## Fe (873 K)
Experimental results
thermal conductivity: 38.9 W/(m K)

## BeO (hexagonal, 293 K)
Experimental results
thermal conductivity: 248 W/(m K)

## Gd (298 K)
Experimental results
thermal conductivity: 9.9 W/(m K)

## Pd (fcc, 293 K)
Experimental results
thermal conductivity: 71.1 W/(m K)

## Ba8Ga10Al6Sn30 (I-43m, clathrate-VIII, 298 K)
Experimental results
thermal conductivity: 0.72 W/(m K)

## Au (pure, 293 K)
Experimental results
thermal conductivity: 314 W/(m K)

## Bi (polycrystal, 473 K)
Experimental results
thermal conductivity: 7.2 W/(m K)

## LiYF4 (300 K)
Experimental results
thermal conductivity: 6.3 W/(m K)

## C (Fd-3m, diamond, natural type IIa, mean of 27 specimens, 450 K)
Experimental results
thermal conductivity: 1250 W/(m K)

## (La0.2Ce0.2Nd0.2Sm0.2Eu0.2)2Zr2O7 (Fd-3m, ceramic, pyrochlore, sintered, equimolar rare earths)
Experimental results
thermal conductivity: 2.1 W/(m K)

## Ti2AlC (211 MAX phase, lattice part, 298 K)
Experimental results
thermal conductivity: 12.5 W/(m K)

## BN (ceramic, hot-pressed, parallel orientation, 1273 K)
Experimental results
thermal conductivity: 12.3 W/(m K)

## Ti1.031S2 (polycrystal, lattice part, out-of-plane direction of sintered sample, along c, 660 K)
Experimental results
thermal conductivity: 1.3 W/(m K)

## TiN0.99 (1300 K)
Experimental results
thermal conductivity: 45.3 W/(m K)

## Mg (373 K)
Experimental results
thermal conductivity: 154 W/(m K)

## Ni (99.99% purity, 773 K)
Experimental results
thermal conductivity: 62.3 W/(m K)

## BeO (ceramic, α, 99.5% BeO, 2.90 g/cm3, 373 K)
Experimental results
thermal conductivity: 201 W/(m K)

## W2B5 (293 K)
Experimental results
thermal conductivity: 32 W/(m K)

## LuAlO3 (Pnma, perovskite, undoped, approximate average of literature data, 298 K)
Experimental results
thermal conductivity: 11 W/(m K)

## LiF (cubic, 250 K)
Experimental results
thermal conductivity: 19 W/(m K)

## Si
Experimental results
thermal conductivity: 137 W/(m K)

## Al (99.999% pure, annealed, 10 K)
Experimental results
thermal conductivity: 3550 W/(m K)

## NiTi (parent phase)
Experimental results
thermal conductivity: 18 W/(m K)

## SiO2 (quartz, along c, 298 K)
Experimental results
thermal conductivity: 12.1 W/(m K)